Measured properties

Researchers measured LiNbO3 (R3c, stoichiometric composition) and found that its ferroelectric Curie temperature is 1190 °C.

When Bi5Ti3FeO15 (layer-structure oxide) is measured, the ferroelectric Curie temperature is 750 °C.